Values from experiment

In the laboratory, TiC0.91 (approximate value) shows a Seebeck coefficient of -4.5 μV/K.